Values from experiment

BaTiO3 (ceramic, laminate, 0.103 mol% Ho, 0.10 wt% MnO, 0.1 wt% SiO2 added) | experimental | static permittivity 1810
Ca(Li0.25Nb0.75)O3 (ceramic, orthorhombic perovskite, microwave frequency, oxygen written as O3-delta, sintered at 1275 C) | experimental | static permittivity 26
Ba3CoTa2O9 (ceramic, at microwave frequency) | experimental | static permittivity 25
AgNO3 (at 0.5 MHz, 293 K) | experimental | static permittivity 9
CsCl (temperature doubtful, printed as about 20 K) | experimental | static permittivity 6.83
BaTiO3 (film, at 1 GHz, approximate, epitaxial (100) composition-spread film on LaAlO3) | experimental | static permittivity 400
BN (anisotropic pyrolytic BN, density 2.10 g/cm3, approximate, 298 K) | experimental | static permittivity 5
LiTaO3 (used for 4.2 GHz, along c) | experimental | static permittivity 43
Al2O3 (amorphous, film, plasma-anodized film) | experimental | static permittivity 7.6
BaTiO3 (ceramic, tetragonal perovskite, poled, clamped (constant strain), parallel to poling axis) | experimental | static permittivity 1260
HIO3 (at 1 kHz, along c, 298 K) | experimental | static permittivity 8.1
BaMg0.33Ta0.53Ti0.067W0.067O3 (ceramic, at 5.7 GHz) | experimental | static permittivity 23.6
Si3N4 (ceramic, hot-pressed, at 10 GHz) | experimental | static permittivity 7.9
BaTiO3 (ceramic, poled piezoceramic) | experimental | static permittivity 1700
CdF2 (Fm-3m, fluorite, 298 K) | experimental | static permittivity 8.33
CoNb2O6 (Pbcn, ceramic, columbite, microwave frequency) | experimental | static permittivity 20.5
Si (high-resistivity, microwave substrate) | experimental | static permittivity 12
Pb5Ge3O11 (in the basal plane) | experimental | static permittivity 22
Si3N4 (amorphous, film, 2.2 nm ALD film, annealed 90 min at 550 C) | experimental | static permittivity 7.2
AgCN | experimental | static permittivity 5.57
Sr0.50Ba0.50Nb2O6 (at 10 kHz, along c) | experimental | static permittivity 500
PbMg0.25Mn0.25Ta0.5O3 (ceramic, perovskite, approximate, 93 K) | experimental | static permittivity 730
SrTiO3 (ceramic, at 1 MHz, 213 K) | experimental | static permittivity 367
PbTiO3 (ceramic, at 10 kHz, pellet sintered at 1100 C, powder from combustion, 298 K) | experimental | static permittivity 235